Experimental results

Experiments find that Ge (acceptor, for Zn) has a defect level above the valence band of 0.1 eV.
Experiment gives Ge (double acceptor, second level, for Hg) a defect level above the valence band of 0.23 eV.
Experiments find that GaAs (deep acceptor (hole trap HL3), thermal emission energy, for Fe) has a defect level above the valence band of 0.59 eV.
Experiments find that GaP (donor, substitutional, for V) has a defect level above the valence band of 0.2 eV.
Experiment gives GaN (acceptor, approximate, for Zn) a defect level above the valence band of 0.34 eV.
Experiment gives Si (acceptor, for Ga) a defect level above the valence band of 0.068 eV.
Experiment gives Si (donor, probably interstitial, activation energy, for Os) a defect level above the valence band of 0.3 eV.
Experiments find that SiC (F-43m, 3C, acceptor, optical ionisation energy, for B) has a defect level above the valence band of 0.73 eV.
Experiments find that Ge (acceptor, ionization energy, for Zn) has a defect level above the valence band of 0.03 eV.
Experiments find that GaAs (Fe2+ acceptor level, x = 0 end of linear fit to GaAlAs data, for Fe) has a defect level above the valence band of 0.516 eV.
Experiments find that Si (donor, for Os) has a defect level above the valence band of 0.3 eV.
Experiments find that Si (for Mn) has a defect level above the valence band of 0.51 eV.